Reported measurements

Re (298 K) was studied experimentally, and its Young's modulus equals 461.6 GPa.

W (polycrystal, wire or filament) was studied experimentally, and its Young's modulus equals 406 GPa.

Cu (99.99% Cu) was studied experimentally, and its Young's modulus equals 128 GPa.

As measured, Si (film, polysilicon, 3.5 um thick, mean of all production runs) is found to have a Young's modulus of 169 GPa.

Fe (α, along [111]) was studied experimentally, and its Young's modulus equals 257 GPa.

AlMoNbSiTaTiVZrN8 (Fm-3m, film, NaCl type fcc) was studied experimentally, and its Young's modulus equals 250 GPa.

WC (ceramic, self-bonded sintered compact, 298 K) was studied experimentally, and its Young's modulus equals 669 GPa.

In (face-centered tetragonal) was studied experimentally, and its Young's modulus equals 12.74 GPa.

Mo2Ti2AlC3 (ceramic, 99% dense) was studied experimentally, and its Young's modulus equals 374.15 GPa.

As measured, Al (film, 480 nm thick, DC sputtered) is found to have a Young's modulus of 70 GPa.

Be (polycrystal, wire) was studied experimentally, and its Young's modulus equals 303 GPa.

As measured, Cu (polycrystal, hard-drawn wire) is found to have a Young's modulus of 123 GPa.

ZrSi2 (293 K) was studied experimentally, and its Young's modulus equals 263 GPa.

As measured, Al (>99.5% pure) is found to have a Young's modulus of 69 GPa.

As measured, Gd is found to have a Young's modulus of 56.19 GPa.

SiO2 (amorphous, drawn silica glass fiber) was studied experimentally, and its Young's modulus equals 73.5 GPa.

As measured, SiC (α, whisker, along its axis) is found to have a Young's modulus of 482 GPa.

AuSn4 was studied experimentally, and its Young's modulus equals 71 GPa.

Al2O3 (ceramic, alpha, hot-pressed cutting tool, zero porosity) was studied experimentally, and its Young's modulus equals 414 GPa.

As measured, Si (whisker, along its axis) is found to have a Young's modulus of 165.7 GPa.

MoS2 (few-layer suspended flake membrane, 5-8 nm thick, in a switch, in the basal plane) was studied experimentally, and its Young's modulus equals 170 GPa.

Al2O3 (whiskers, typical manufacturer value) was studied experimentally, and its Young's modulus equals 400 GPa.

SiO2 (amorphous, fibre, tensile) was studied experimentally, and its Young's modulus equals 72 GPa.

Al2O3 (ceramic, about 5% porosity) was studied experimentally, and its Young's modulus equals 370 GPa.